Laboratory data

[measured] AlAs (indirect, X valley, 0 K): band gap = 2.23 eV
[measured] ZnSe (zincblende): band gap = 2.68 eV
[measured] Tl7Bi3I16 (direct): band gap = 1.74 eV
[measured] ZnO (film, epitaxial film, 300 K): band gap = 3.3 eV